Laboratory data

Researchers measured Zr (polycrystal, β, for Mo, 1628 to 1833 K) and found that its diffusion prefactor D0 is 1.29 cm²/s. When Ni (for Co, 1427 to 1646 K) is measured, the diffusion prefactor D0 is 1.11 cm²/s. Researchers measured Nb (low hydrogen concentration, for D, 148 to 573 K) and found that its diffusion prefactor D0 is 0.00052 cm²/s. When Pu0.967Ga0.033 (polycrystal, δ, for Pu, 613 to 781 K) is measured, the diffusion prefactor D0 is 76.4 cm²/s. When V (for O, 333 to 2098 K) is measured, the diffusion prefactor D0 is 0.0246 cm²/s. When Ag (for Pd, 1009 to 1212 K) is measured, the diffusion prefactor D0 is 9.56 cm²/s. When Ge (low dopant concentration, for P) is measured, the diffusion prefactor D0 is 2.5 cm²/s. Researchers measured HoPO4 (I41/amd, zircon structure, 3He, synthetic, for He) and found that its diffusion prefactor D0 is 2950 cm²/s.